Reported measurements

In the laboratory, (NH4)2SO4 (at 589 nm, middle principal value, 353 K) shows a refractive index of 1.5.
In the laboratory, YLiF4 (I41/a, at 700 nm, Nd-doped laser crystal, in the basal plane) shows a refractive index of 1.5.
According to lab measurements, GaAs (at 600 nm) has a refractive index of 3.9.
In the laboratory, AsS (P21/c, at 589 nm, realgar, least principal value) shows a refractive index of 2.5.
In the laboratory, NH4H2AsO4 (at 589 nm, tetragonal, in the basal plane, 298 K) shows a refractive index of 1.6.
According to lab measurements, Ca4Si2O7F2 (at 589 nm, cuspidine, middle principal value) has a refractive index of 1.6.
In the laboratory, ZnSe (polycrystal, at 1000 nm, Intran 4) shows a refractive index of 2.5.
According to lab measurements, Na2SiO3 (single listed value) has a refractive index of 1.5.
In the laboratory, BaBr2(H2O)2 (C2/c, at 589 nm, monoclinic, greatest principal value) shows a refractive index of 1.7.
According to lab measurements, Rb2Ni(SO4)2(H2O)6 (at 486 nm, greatest principal value) has a refractive index of 1.5.
In the laboratory, TiO2 (film, sol-gel coating) shows a refractive index of 2.3.
According to lab measurements, CdS (P63mc, at 671 nm, greenockite, along c) has a refractive index of 2.5.